Values from experiment

| formula | linear thermal expansion coefficient [10⁻⁶/K], measured |
|---|---|
| LaB6 (cubic) | 6.3 |
| Si3N4 (γ, 300 K) | 3 |
| Gd (in the basal plane, 600 K) | 6.3 |
| NH4NO3 (IV, along a, 296 K) | -28 |
| CaSO4(H2O)2 (gypsum, along principal axis 2, 313 K) | 41.63 |
| Os (hexagonal, 298 K) | 5 |
| Nb (2400 K) | 10.39 |
| Ho (along a, 298 K) | 7 |
| La0.18Y1.82O3 (mean from 273 K, 273 to 1000 K) | 7.5 |
| Cd (approximate, along c, 298 K) | 52 |
| NbC (cubic face-centered, 293 to 2073 K) | 6.5 |
| AlN (ceramic, 298 to 873 K) | 4.7 |
| Na (293 K) | 75 |
| MgF2 (along c, 800 K) | 19.2 |
| Pb5(PO4)3F (β, monoclinic apatite, along c, 1123 to 1173 K) | 86.9 |
| P | 124 |